Experimental results

- H2O (ice I): pressure derivative of the bulk modulus (measured) 5.5
- K (295 K): pressure derivative of the bulk modulus (measured) 4
- MgAl2O4: pressure derivative of the bulk modulus (measured) 5
- Mg2SiO4 (polycrystal, wadsleyite (β), to 12 GPa, some porosity, 298 K): pressure derivative of the bulk modulus (measured) 4.5
- Ir (Fm-3m, fcc, fitted with bulk modulus 306 GPa, 300 K): pressure derivative of the bulk modulus (measured) 6.8
- Cu2O (Pn-3m, powder, cuprite, isothermal): pressure derivative of the bulk modulus (measured) 5.7
- Ni3V2O8 (powder, orthorhombic kagome staircase, third-order Birch-Murnaghan fit, hydrostatic data to 7.6 GPa, 298 K): pressure derivative of the bulk modulus (measured) 4.4
- RbMnF3 (Pm-3m, cubic perovskite, adiabatic): pressure derivative of the bulk modulus (measured) 4.9
- Mg2SiO4 (Imma, polycrystal, β (wadsleyite), 298 K): pressure derivative of the bulk modulus (measured) 4.8
- Fe3O4 (Fd-3m, magnetite, adiabatic, VRH average, natural crystal): pressure derivative of the bulk modulus (measured) 5.1
- Fe3C (ferromagnetic, third-order Birch-Murnaghan fit): pressure derivative of the bulk modulus (measured) 5.1
- Re: pressure derivative of the bulk modulus (measured) 5.4
- Fe (α, 298 K): pressure derivative of the bulk modulus (measured) 5.3
- InN: pressure derivative of the bulk modulus (measured) 4.1
- Mg0.88Fe0.12SiO3 (powder, orthorhombic perovskite): pressure derivative of the bulk modulus (measured) 3.9
- RbI (6-coordinated): pressure derivative of the bulk modulus (measured) 5.3
- Xe (solid, Birch-Murnaghan fit to P-V data reduced to 0 K, 0 K): pressure derivative of the bulk modulus (measured) 5.5
- GaN: pressure derivative of the bulk modulus (measured) 3.8
- MgO (adiabatic modulus): pressure derivative of the bulk modulus (measured) 3.9
- SnO2 (P42/mnm, rutile, isothermal, Hill average from single-crystal constants, 298 K): pressure derivative of the bulk modulus (measured) 5.5
- Gd (isothermal, 298 K): pressure derivative of the bulk modulus (measured) 4.8
- CaMgSi2O6 (C2/c, diopside, adiabatic, 298 K): pressure derivative of the bulk modulus (measured) 4.9
- SnS2: pressure derivative of the bulk modulus (measured) 11
- Mg2SiO4 (Fd-3m, ringwoodite, adiabatic modulus, 298 K): pressure derivative of the bulk modulus (measured) 4.5